Values from experiment

formula & method & elastic constant C44 [GPa] \\
\hline
NH4H2PO4 (tetragonal, constant electric field (E = 0)) & experiment & 8.67 \\
Fe (298 K) & experiment & 117 \\